- Si (Fd-3m, diamond cubic, self-interstitial contribution, with 4.95 eV, for Si): diffusion prefactor D0 (experimental) 2180 cm²/s
- Na2Si5O11 (amorphous, glass, self-diffusion, for Na, 623 to 773 K): diffusion prefactor D0 (experimental) 0.038 cm²/s
- Th (polycrystal, α, for Fe): diffusion prefactor D0 (experimental) 0.005 cm²/s
- Ge (for Fe, 1048 to 1203 K): diffusion prefactor D0 (experimental) 0.13 cm²/s
- Nb0.03U0.97 (γ, intrinsic diffusion coefficient of U, for U, 966 to 1298 K): diffusion prefactor D0 (experimental) 0.0038 cm²/s
- GaP (below 950 C, for Mn): diffusion prefactor D0 (experimental) 2.1e+09 cm²/s
- Ge (for Ag, 1043 to 1193 K): diffusion prefactor D0 (experimental) 0.04 cm²/s
- Mg2SiO4 (forsterite, Fe-Mg interdiffusion, for Fe-Mg, along c, 1473 to 1673 K): diffusion prefactor D0 (experimental) 0.02 cm²/s
- Hf (for Hf, 2070 to 2300 K): diffusion prefactor D0 (experimental) 0.0012 cm²/s
- Ti (interdiffusion, from smoothed plot against composition, for Nb, 1273 to 1863 K): diffusion prefactor D0 (experimental) 0.0038 cm²/s
- Si (intrinsic doping, wet O2 ambient, oxidation-enhanced, for B): diffusion prefactor D0 (experimental) 0.032 cm²/s
- Au0.525Cd0.475 (115Cd tracer, for Cd, 627 to 873 K): diffusion prefactor D0 (experimental) 1.4 cm²/s